GaSe (P-6m2, ε) by measurement -> elastic constant C12 27.5 GPa
Ge (Fd-3m, diamond, 300 K) by measurement -> elastic constant C12 44 GPa
KAlSi3O8 (monoclinic, unique axis along z) by measurement -> elastic constant C12 26 GPa
Zr (hexagonal, adiabatic, 298 K) by measurement -> elastic constant C12 72.8 GPa
MgSiO3 (enstatite (orthorhombic)) by measurement -> elastic constant C12 72.4 GPa
Ge (high purity, 273 K) by measurement -> elastic constant C12 48.45 GPa
Bi12GeO20 (I23, 300 K) by measurement -> elastic constant C12 30.5 GPa
Pb (298 K) by measurement -> elastic constant C12 41.4 GPa
Ag0.9693Mg0.0307 (298 K) by measurement -> elastic constant C12 89.8 GPa
CdGeAs2 by measurement -> elastic constant C12 60.5 GPa
CrMnFeCoNi (fcc, 300 K) by measurement -> elastic constant C12 118 GPa
In (293 K) by measurement -> elastic constant C12 39.5 GPa
Rb (cubic, 170 K) by measurement -> elastic constant C12 2.5 GPa
CdS (hexagonal, constant electric field) by measurement -> elastic constant C12 58.1 GPa
CsI (adiabatic, 298 K) by measurement -> elastic constant C12 6.7 GPa
Al (77 K) by measurement -> elastic constant C12 63.1 GPa
Nd (hexagonal, 298 K) by measurement -> elastic constant C12 24.6 GPa
Fe (Im-3m, α, adiabatic, 300 K) by measurement -> elastic constant C12 135.44 GPa
TiC (cubic, 298 K) by measurement -> elastic constant C12 106 GPa
KMnF3 (cubic) by measurement -> elastic constant C12 40.5 GPa
Th (280 K) by measurement -> elastic constant C12 48.8 GPa
Ta (cubic, adiabatic, 298 K) by measurement -> elastic constant C12 157 GPa
TlCl by measurement -> elastic constant C12 15.5 GPa
ZrSiO4 (I41/amd, zircon) by measurement -> elastic constant C12 69.2 GPa
PbS (cubic, 300 K) by measurement -> elastic constant C12 16.24 GPa
PbF2 (cubic, 298 K) by measurement -> elastic constant C12 46.63 GPa
Fe0.685Ni0.315 (austenite (fcc), Ni percent taken as atomic) by measurement -> elastic constant C12 84 GPa
Fe (low reliability, 80 K) by measurement -> elastic constant C12 137.4 GPa
LiF (Fm-3m, NaCl structure) by measurement -> elastic constant C12 47.7 GPa
CaF2 (298 K) by measurement -> elastic constant C12 43.98 GPa
TlAl(SO4)2(H2O)12 (298 K) by measurement -> elastic constant C12 13 GPa
TlAl(SO4)2(H2O)12 (alum) by measurement -> elastic constant C12 11.3 GPa